Cu0.7Zn0.3 (annealed, 295 K) | measured | resistivity 6.6 μΩ cm